formula	band gap (lab-measured) [eV]
SrTiO3 (perovskite, approximate)	3.2
Bi12SiO20	3.2
Si (amorphous, film, approximate value)	1.7
GaN	3.52
K4GeP4S12 (monoclinic)	3.0
NiPS3 (C2/m, monoclinic, approximate)	1.6
TiO2 (P42/mnm, rutile, bulk value)	3.0
Na3Sb (α, hexagonal)	1.1
GeSe2 (crystalline)	2.5
Ge2Sb2Te5 (film, (111) face, metastable cubic, approximate, strongly p-type, epitaxial film with ordered vacancies, scanning tunnelling spectroscopy, 298 K)	0.4